Reported measurements

Task: give the experimental result for CsBr (along [100], 293 K).
Answer: longitudinal speed of sound 2.64 km/s

Task: give the experimental result for Si (approximate).
Answer: longitudinal speed of sound 8.43 km/s

Q: What longitudinal speed of sound has been measured for SiO2 (amorphous, typical value for silica optical fibre)?
A: 5.96 km/s.

Q: What longitudinal speed of sound has been measured for Pb (along [110], 293 K)?
A: 2.25 km/s.

Q: What longitudinal speed of sound has been measured for SrTiO3 (cubic, along [111], 298 K)?
A: 8.141 km/s.

Q: What longitudinal speed of sound has been measured for Mg2SiO4 (forsterite, along [100])?
A: 10.11 km/s.

Task: give the experimental result for Si.
Answer: longitudinal speed of sound 8.99 km/s

Task: give the experimental result for NaAlSi3O8 (Na-feldspar).
Answer: longitudinal speed of sound 5.9 km/s

Q: What longitudinal speed of sound has been measured for Zn (polycrystal, textured drawn bar, radial direction (mixed a and c axes))?
A: 3.54 km/s.

Task: give the experimental result for GaSb (along [110], 298 K).
Answer: longitudinal speed of sound 4.38 km/s

Q: What longitudinal speed of sound has been measured for MgSiO3 (bridgmanite)?
A: 10.94 km/s.

Task: give the experimental result for CaMgSi2O6 (diopside, along [101]).
Answer: longitudinal speed of sound 6.94 km/s

Task: give the experimental result for Na0.42Ca0.58Al1.58Si2.42O8 (plagioclase, along [001]).
Answer: longitudinal speed of sound 7.53 km/s

Q: What longitudinal speed of sound has been measured for Au?
A: 3.2 km/s.

Task: give the experimental result for Mg1.7Fe0.22SiH0.16O4 (Fd-3m, hydrous ringwoodite (γ), isotropic aggregate average).
Answer: longitudinal speed of sound 9.26 km/s

Task: give the experimental result for LiTaO3.
Answer: longitudinal speed of sound 6.19 km/s

Task: give the experimental result for Pb (solid, probably near melting point).
Answer: longitudinal speed of sound 2.2 km/s

Q: What longitudinal speed of sound has been measured for NaCl (Fm-3m, rock salt, Hill average from single-crystal constants, 297 K)?
A: 4.528 km/s.

Q: What longitudinal speed of sound has been measured for Pb5(SiO4)(VO4)2 (along c, 293 K)?
A: 3.62 km/s.

Q: What longitudinal speed of sound has been measured for Ta2O5 (film, textured sputtered film)?
A: 4.8 km/s.

Task: give the experimental result for Pd77.5Ag6Si16.5 (amorphous, 298 K).
Answer: longitudinal speed of sound 4.43 km/s

Task: give the experimental result for Bi (298 K).
Answer: longitudinal speed of sound 2.29 km/s

Task: give the experimental result for KCl (Fm-3m, rock salt, Hill average from single-crystal elastic constants, 295 K).
Answer: longitudinal speed of sound 3.945 km/s

Q: What longitudinal speed of sound has been measured for SiC (ceramic, hot-pressed, 298 K)?
A: 12 km/s.